Measured properties

Experiment gives Pb3Er(PO4)3 (I-43d, powder, eulytite) a unit cell of a = 10.3 Å.
Experiment gives Ru2CrGe (Heusler, 298 K) a unit cell of a = 5.97 Å.
Experiment gives Ni3Ta (polycrystal, orthorhombic, phase within multiphase Ni-Al-Ta alloy, dissolves about 2-3 at.% Al) a unit cell of b = 4.21 Å.
Experiment gives MnSeO4 (β, ZnSO4 type) a unit cell of c = 7.02 Å.
Experiment gives Al (Fm-3m, fcc) a unit cell of a = 4.1 Å.
Experiments find that Ni2B (I4/mcm, CuAl2 type) has a unit cell of a = 4.99 Å, c = 4.25 Å.
Experiments find that Zn2V2O7 (powder, α) has a unit cell of a = 7.43 Å, b = 8.32 Å, c = 10.09 Å.
Experiments find that Pb2Sb2S5 (orthorhombic) has a unit cell of a = 19.81 Å.
Experiments find that Nb4N3 (γ, tetragonal, nitrogen-poor form) has a unit cell of a = 4.38 Å, c = 4.31 Å.
Experiments find that Ta1.2S2 (P63/mmc, 2H) has a unit cell of a = 3.29 Å, c = 12.45 Å.
Experiments find that FeTiNdO5 (powder, HoMn2O5 type) has a unit cell of a = 7.54 Å, b = 8.71 Å, c = 5.85 Å.
Experiment gives MnFeCrO4 (Fd-3m, cubic spinel, 298 K) a unit cell of a = 8.48 Å.
Experiments find that Ta4AlC3 (α (413 MAX phase)) has a unit cell of a = 3.11 Å, c = 24.12 Å.
Experiment gives UAl6Fe6 (I4/mmm, ThMn12 type) a unit cell of a = 8.64 Å, c = 4.99 Å.
Experiments find that Sn17Zn7P22Br8 (Pm-3n, clathrate type-I) has a unit cell of a = 10.74 Å.
Experiment gives CrSbO4 (P42/mnm, powder, rutile) a unit cell of a = 4.59 Å, c = 3.05 Å.